Values from experiment

## B0.6C0.4Sr1.5Ba0.5Ca2Cu3O9 (polycrystal)
Experimental results
superconducting temperature: 110 K

## YBa2Cu3O7 (optimally doped)
Experimental results
superconducting temperature: 93 K

## Hg8K
Experimental results
superconducting temperature: 3.42 K

## Zr3Sn (Pm-3n, A15, rapidly quenched)
Experimental results
superconducting temperature: 0.92 K

## Tl2Ba2CaCu2O8 (film, 2212, highest reached)
Experimental results
superconducting temperature: 107 K

## Bi3In5
Experimental results
superconducting temperature: 4.1 K

## YBa2Cu3O7 (ceramic, approximate)
Experimental results
superconducting temperature: 92 K

## AgTe3 (primitive cubic)
Experimental results
superconducting temperature: 2.6 K

## PbMo6S8 (film, sputtered on sapphire, annealed)
Experimental results
superconducting temperature: 14 K

## La1.94Sr0.06CuO4 (film, approximate, epitaxial film on SrTiO3)
Experimental results
superconducting temperature: 18 K

## Tl2Ba2CaCu1.96Co0.04O8 (ceramic, Tl-2212, nominal cations)
Experimental results
superconducting temperature: 102 K

## InMo6Se8 (R-3, Mo6PbS8 type)
Experimental results
superconducting temperature: 8.1 K

## PrPt2B2C (I4/mmm, LuNi2B2C type)
Experimental results
superconducting temperature: 6 K

## Nb0.67Hf0.11Zr0.11Ti0.11 (bcc)
Experimental results
superconducting temperature: 9.2 K

## Mo0.60Re0.395 (approximate composition)
Experimental results
superconducting temperature: 10.6 K

## Sm1.2Mo6S8 (hR15)
Experimental results
superconducting temperature: 2.9 K